| compound | heat capacity [J/(mol K)], lab-measured |
|---|---|
| CuFe2O4 (298 K) | 148.8 |
| CoF3 (298 K) | 92 |